composition & method & density [g/cm³] \\
\hline
In2Te3 (α, 300 K) & experiment & 5.79 \\
LaBr3 & experiment & 5.07 \\
Te & experiment & 6.13 \\
InSb (4 K) & experiment & 5.79 \\
AlN (P63mc, powder, X-ray density) & experiment & 3.261 \\
Ta2C (hexagonal L'3 type, calculated from lattice constants) & experiment & 15.017 \\
TaS3 & experiment & 5.959 \\
Ni0.889Cr0.111 (293 K) & experiment & 8.5 \\
KAlSi3O8 (orthoclase, from specific gravity) & experiment & 2.57 \\
ThGeO4 (I41/amd, zircon (β), directly measured density) & experiment & 7.08 \\
CaHAsO4(H2O)2 (C2, pharmacolite) & experiment & 2.6 \\
ZrI3 & experiment & 5.18 \\
XeF6 (II) & experiment & 3.71 \\
CdLu2S4 (Fd-3m, spinel) & experiment & 5.85 \\
As (gray arsenic (α)) & experiment & 5.73 \\
NiO & experiment & 6.81 \\
KH2AsO4 (tetragonal, 293 K) & experiment & 2.867 \\
AgI (α, hexagonal, 293 K) & experiment & 5.683 \\
AgSbSe2 (rhombohedral) & experiment & 6.6 \\
WCl6 (288 to 298 K) & experiment & 3.52 \\
SiO2 (α-quartz, 273 K) & experiment & 2.6507 \\
NpO2 (cubic, 298 K) & experiment & 11.1 \\
Mn9(SiO4)4(OH)2 (jerrygibbsite, natural, about 13% of Mn replaced by Zn, Mg, Ca, Fe) & experiment & 4.045 \\
Na2Pd3O4 (Immm, orthorhombic, X-ray density) & experiment & 6.5 \\